Experimental results

composition	bond length (lab-measured) [Å]
Pd3S (Ama2, shortest, for Pd-S)	2.28
Co (α, hcp, for Co-Co)	2.506
Sr2P2O7 (Pnma, α, mean over first nine-coordinated metal site, for Sr-O, 298 K)	2.68
OsS2 (Pa-3, pyrite type, for Os-S)	2.37
CsNb6Cl12O2 (mean, inner Cl ligand, for Nb-Cl)	2.468
LiF (six-coordinate structure, for Li-F)	2.01
U2Ni2Sn (P4/mbm, powder, Mo2FeB2 type, shortest U-U distance, for U-U)	3.58
K2O (Fm-3m, antifluorite, for K-O)	2.79